Laboratory data

Researchers measured Be3Al2Si6O18 (beryl, specific gravity of mineral) and found that its density is 2.6 g/cm³. Researchers measured Zr(OH)4 (powder, amorphous powder) and found that its density is 3.25 g/cm³. Researchers measured TlNO3 (orthorhombic) and found that its density is 5.56 g/cm³. When SnO2 (P42/mnm, cassiterite (rutile type)) is measured, the density is 6.8 g/cm³. Researchers measured Mg6Si4O10(OH)8 (C2/m, antigorite, specific gravity) and found that its density is 2.6 g/cm³. When V (Im-3m, bcc, 298 K) is measured, the density is 6 g/cm³. Researchers measured Fe0.2Ni0.8 (Fm-3m, fcc, 298 K) and found that its density is 8.65 g/cm³. When Cu2Se (berzelianite) is measured, the density is 6.71 g/cm³. When PtCl4(H2O)8 (monoclinic) is measured, the density is 2.43 g/cm³. When Er3Fe5O12 (Ia-3d, garnet) is measured, the density is 6.87 g/cm³. When FeOOH (orthorhombic, 298 K) is measured, the density is 4.26 g/cm³. Researchers measured TiCl4 and found that its density is 2.06 g/cm³.